The bandgap is 2.34 eV for Ce₂SiS₅, 4.4 eV for strontium thiogallate, 4.43 eV for BaGeOS₂, 0.9 eV for CuSnCrS₄, 0 eV for thorium monosulphide and 2.5 eV for tetraarsenic tetrasulfide (As₄S₄).